Reported measurements

composition, source, band gap [eV]
"Ru2Ge3 (high-temperature, thermal gap)", measured, 0.34
"ZnGeN2 (vapor-liquid-solid grown, photoluminescence)", measured, 3.4
"GaAs (F-43m, zincblende, direct, Gamma point, 0 K)", measured, 1.52
"TiO2 (P42/mnm, rutile, indirect)", measured, 3.02
Cu2HgSnSe4 (tetragonal), measured, 0.17
"Ga0.5In0.5P (film, direct, disordered epilayer (sample D), PL peak, photoluminescence, 298 K)", measured, 1.9
"CuInSe2 (I-42d, PL)", measured, 1.04
"CdGeAs2 (I-42d, chalcopyrite, direct, photoconductivity, 77 K)", measured, 0.65